Measured properties

- Cu2BaGeSe4 (trigonal): unit cell (measured) c = 16.355 Å
- AlBiO3 (perovskite): unit cell (measured) a = 7.61 Å, c = 7.94 Å
- Pb2.15Mo15Se19 (hexagonal): unit cell (measured) a = 9.68 Å, c = 57.77 Å
- Al8Fe2Si (hexagonal): unit cell (measured) a = 12.3 Å, c = 26.3 Å
- Eu(Ti0.5W0.5)O4 (I41/a, scheelite): unit cell (measured) a = 5.178 Å, c = 11.199 Å
- Ni6AlTa (P63/mmc, polycrystal, hexagonal D0_24, phase within multiphase Ni-Al-Ta alloy, composition near nominal): unit cell (measured) a = 5.087 Å
- AuSn2 (brookite type, oP24): unit cell (measured) a = 6.909 Å, b = 7.037 Å, c = 11.789 Å
- Na3As (hP8): unit cell (measured) a = 5.1 Å
- YMo2Al4 (I4/mmm, YbMo2Al4 type): unit cell (measured) a = 6.748 Å, c = 5.331 Å
- HoVO3 (orthorhombic): unit cell (measured) a = 5.276 Å, b = 5.592 Å, c = 7.576 Å
- K2Pb8P4Cr2O24F2 (P63/m, powder, apatite, nominal composition): unit cell (measured) a = 10.1 Å, c = 7.41 Å
- FeTi (Pm-3m, CsCl type, about 50 at% Fe): unit cell (measured) a = 2.978 Å
- RuSb2Te (skutterudite): unit cell (measured) a = 9.268 Å
- Ba0.8Eu0.2MgAl10O17 (hexagonal): unit cell (measured) a = 5.636 Å, c = 22.643 Å
- FeSbO4 (P42/mnm, rutile type): unit cell (measured) a = 4.62 Å
- (ZrO2)0.97(Y2O3)0.03 (powder, tetragonal, pseudo-cubic fluorite-type cell, nitrogen-free powder before sintering): unit cell (measured) a = 5.102 Å, c = 5.178 Å